Task: give the experimental result for PbCO3 (Pnma, cerussite, 298 K).
Answer: standard entropy 130.9 J/(mol K)

Q: What standard entropy has been measured for CaSiO3 (α, pseudowollastonite, 298 K)?
A: 87.4 J/(mol K).